Reported measurements

formula, source, formation enthalpy [kJ/mol]
Na2CO3(H2O)10 (298 K), lab-measured, -4077